Band gap
- Y2InSbO7: 2.62 eV
- NaSb3F10: 5.0 eV